Experiments find that CoCl2 (298 K) has a formation enthalpy of -77.8 kcal/mol. Experiments find that Nb2C (Co2N type, 298 K) has a formation enthalpy of -44.5 kcal/mol. Experiment gives K2PtCl6 a formation enthalpy of -296 kcal/mol. Experiment gives CsOH a formation enthalpy of -101.3 kcal/mol. Experiment gives TcO2 (298 K) a formation enthalpy of -103.4 kcal/mol. Experiment gives CsCl a formation enthalpy of -104 kcal/mol. Experiment gives BaCl2 a formation enthalpy of -196.88 kcal/mol. Experiment gives Pd4S (298 K) a formation enthalpy of -16.5 kcal/mol.